## Cd
Lab-measured results
heat capacity: 26.66 J/(mol K)

## HgBr2 (from polynomial fit to data, 298.15 K)
Lab-measured results
heat capacity: 75.311 J/(mol K)